The band gap in OsAs₂ amounts to 0.9 eV.

B₂OsSc is metallic, so its band gap is 0 eV.

The band gap of YbOs₄Sb₁₂ is 0 eV, as it is metallic.

What is the band gap of CeOs₂? It has none, as it is a metal.